{"formula": "NaOH", "source": "experimental", "heat of fusion [kJ/mol]": 6.7}
{"formula": "AlCl3", "source": "experimental", "heat of fusion [kJ/mol]": 36}
{"formula": "CaAl2Si2O8", "source": "experimental", "heat of fusion [kJ/mol]": 123}
{"formula": "Te", "source": "experimental", "heat of fusion [kJ/mol]": 17}
{"formula": "GaI3", "source": "experimental", "heat of fusion [kJ/mol]": 13}
{"formula": "AuPb2", "source": "experimental", "heat of fusion [kJ/mol]": 24}
{"formula": "Ca (β, 1123 K)", "source": "experimental", "heat of fusion [kJ/mol]": 8.7}
{"formula": "NaBr (cubic)", "source": "experimental", "heat of fusion [kJ/mol]": 26}
{"formula": "SnCl4", "source": "experimental", "heat of fusion [kJ/mol]": 9.2}
{"formula": "PbSO4", "source": "experimental", "heat of fusion [kJ/mol]": 40}
{"formula": "PH3 (I)", "source": "experimental", "heat of fusion [kJ/mol]": 1.1}
{"formula": "Na2B2O4", "source": "experimental", "heat of fusion [kJ/mol]": 67}
{"formula": "(SO3)2", "source": "experimental", "heat of fusion [kJ/mol]": 25}
{"formula": "CaF2 (β)", "source": "experimental", "heat of fusion [kJ/mol]": 30}
{"formula": "MoCl5", "source": "experimental", "heat of fusion [kJ/mol]": 19}
{"formula": "Zr", "source": "experimental", "heat of fusion [kJ/mol]": 21}
{"formula": "Al(PO3)3", "source": "experimental", "heat of fusion [kJ/mol]": 38}
{"formula": "AlI3", "source": "experimental", "heat of fusion [kJ/mol]": 17}
{"formula": "Ba(OH)2", "source": "experimental", "heat of fusion [kJ/mol]": 14}
{"formula": "Ca", "source": "experimental", "heat of fusion [kJ/mol]": 9.2}
{"formula": "NaBr", "source": "experimental", "heat of fusion [kJ/mol]": 26}
{"formula": "KF", "source": "experimental", "heat of fusion [kJ/mol]": 29}
{"formula": "Fe3O4 (magnetite)", "source": "experimental", "heat of fusion [kJ/mol]": 138}
{"formula": "Yb (gamma)", "source": "experimental", "heat of fusion [kJ/mol]": 7.7}